Reported measurements

formula	density (experimental) [g/cm³]
Pu3Al (P4/mmm, partially ordered SrPb3 type)	13.45
CaCu(UO2)(PO4)2(H2O)4 (C2/m, ulrichite, from X-ray cell)	3.71
Ag2Se (naumannite, cubic)	7.96
C (P63/mmc, graphite, specific gravity)	2.2
TaCl5	3.76
TaSi2 (ceramic, 298 K)	9.1
SrSO4 (Pnma, celestite, listed as specific gravity)	4
CrB2	5.22
NH4MgPO4(H2O) (Pmn21, dittmarite, calculated from X-ray cell)	2.19
H2O (amorphous, very-high-density amorphous ice (VHDA))	1.25
NaSbTe2 (cubic, X-ray density, metastable, quenched)	5.24
NaAlSi2O6 (polycrystal, jadeite, from specific gravity)	3.33
MgSO4(H2O)7 (orthorhombic, 298 K)	1.68
Pb(OH)Cl (Pnma, laurionite, artificial crystals)	6.24
Th (fcc)	11.71
Cr3C2 (298 K)	6.7
ThSiO4 (P21/c, huttonite)	7.1
ThC (cubic, theoretical (fully dense))	10.67
Ca70Al30 (amorphous)	1.85
CdCl2 (specific gravity, 298 K)	4.047
ReO2 (orthorhombic, 298 K)	11.4
Al4(PO4)3(OH)3 (trolleite, monoclinic)	3.115
TiSi2	4.1
Pb6Sb14S27 (hexagonal)	5.16
BaTiO3 (ceramic, sintered, made by direct writing, near full density)	6.01
Pb5SeO7 (orthorhombic, calculated from X-ray cell)	8.23
BaAl2Si2O8 (celsian)	3.3
MnSiO3 (rhodonite, specific gravity, natural gem material)	3.6
Na2CO3 (powder, approximate value, 298 K)	2.5
Hg3Se2Br2 (orthorhombic)	7.58
LaFe0.95Zr0.05O3 (Pnma, powder, orthorhombic perovskite, X-ray density, 298 K)	6.64
Np (γ, bcc, 873 K)	18.04